As measured, (Ba0.92Ca0.08)(Ti0.95Zr0.05)O3 is found to have a piezoelectric coefficient d33 of 365 pC/N.
As measured, Na0.44K0.04Bi0.48Ba0.04TiO3 (ceramic, morphotropic phase boundary composition) is found to have a piezoelectric coefficient d33 of 170 pC/N.
As measured, PbZr0.52Ti0.48O3 (film, inverse effect, film clamped on platinized Si) is found to have a piezoelectric coefficient d33 of 31 pC/N.
As measured, GaN is found to have a piezoelectric coefficient d33 of 4.5 pC/N.
As measured, Pb0.5Ba0.5Nb2O6 (tungsten bronze, near this composition, peak value) is found to have a piezoelectric coefficient d33 of 220 pC/N.
As measured, (Pb0.94Sr0.06)(Ti0.47Zr0.53)O3 (ceramic, poled ceramic) is found to have a piezoelectric coefficient d33 of 289 pC/N.
As measured, Bi4Ti2.975W0.025O12.025 (with 0.2 wt% Cr2O3 added) is found to have a piezoelectric coefficient d33 of 22 pC/N.
Bi0.36Pb0.64Sc0.36Ti0.64O3 (ceramic, perovskite, high-field value, poled ceramic) was studied experimentally, and its piezoelectric coefficient d33 equals 700 pC/N.
Pb(Zn0.3067Nb0.6133Ti0.08)O3 (rhombohedral perovskite, approximate; along polar axis, along [111]) was studied experimentally, and its piezoelectric coefficient d33 equals 80 pC/N.
As measured, Ba0.8Pb0.12Ca0.08TiO3 (ceramic, poled) is found to have a piezoelectric coefficient d33 of 60 pC/N.
As measured, K0.399Na0.551Li0.05Nb0.95Sb0.05O3 (ceramic) is found to have a piezoelectric coefficient d33 of 270 pC/N.
As measured, BaMgF4 is found to have a piezoelectric coefficient d33 of 8 pC/N.
As measured, K0.44Na0.52Li0.04Nb0.84Ta0.10Sb0.06O3 (ceramic, [001]-textured ceramic, Lotgering factor 91%, along [001], 298 K) is found to have a piezoelectric coefficient d33 of 416 pC/N.